Reported measurements

GaSb (n = 1 direct exciton) by measurement -> exciton binding energy 0.0018 eV